In the laboratory, Al67Cu20Fe7Ru6 (icosahedral quasicrystal, 298 K) shows a shear modulus of 58 GPa.
According to lab measurements, Pt (pure, drawn) has a shear modulus of 64 GPa.
According to lab measurements, Fe2SiO4 (Pnma, fayalite (olivine), isotropic average from recommended single-crystal moduli, 298 K) has a shear modulus of 51 GPa.
In the laboratory, Pd (polycrystal, 293 K) shows a shear modulus of 45 GPa.
In the laboratory, Ni (80 K) shows a shear modulus of 93 GPa.
According to lab measurements, Mg3Al2Si3O12 (Ia-3d, pyrope, Voigt-Reuss-Hill average, 298 K) has a shear modulus of 90 GPa.
According to lab measurements, KCl (treated as isotropic solid) has a shear modulus of 10 GPa.
According to lab measurements, Si (shear between cube axes, along [100], 296 K) has a shear modulus of 80 GPa.
According to lab measurements, ZnS (sphalerite, isotropic average from single-crystal constants, 298 K) has a shear modulus of 32 GPa.
In the laboratory, Si (polycrystal, isotropic aggregate average computed from measured single-crystal constants, 300 K) shows a shear modulus of 67 GPa.
In the laboratory, MnO (Fm-3m, rock salt, Hill average from single-crystal constants, 296 K) shows a shear modulus of 68 GPa.
According to lab measurements, MgSiO3 (R-3, akimotoite) has a shear modulus of 132 GPa.
In the laboratory, Ni (99.7% purity, 473 K) shows a shear modulus of 76 GPa.
According to lab measurements, Bi (R-3m, rhombohedral) has a shear modulus of 12 GPa.
According to lab measurements, KBr has a shear modulus of 7.9 GPa.
In the laboratory, CsBr (polycrystal, Hill average computed from single-crystal elastic constants, 293 K) shows a shear modulus of 8.9 GPa.